Laboratory data

Experiments find that CdSiP2 (I-42d, chalcopyrite, pseudodirect, undoped, 300 K) has a band gap of 2.21 eV.
Experiment gives CsPb2.7Bi7.6Se14 a band gap of 0.62 eV.
Experiments find that Ag2S (monoclinic) has a band gap of 1.0 eV.
Experiment gives Zn0.67Mg0.33O (film) a band gap of 3.87 eV.
Experiment gives AlP a band gap of 2.52 eV.
Experiments find that Lu2O3 (amorphous, film, photoconductivity, 298 K) has a band gap of 5.8 eV.
Experiment gives KTaO3 (powder) a band gap of 3.6 eV.
Experiment gives SiC (2H, indirect) a band gap of 3.33 eV.
Experiment gives Se (monoclinic) a band gap of 2.5 eV.
Experiment gives C (monolayer, graphene, large-area graphene, zero-gap) a band gap of 0.0 eV.
Experiments find that AgInS2 (orthorhombic, direct, 298 K) has a band gap of 2.08 eV.
Experiment gives SiC (R3m, 21R, indirect, exciton energy gap, free-exciton binding energy not added, low temperature, optical absorption and luminescence) a band gap of 2.85 eV.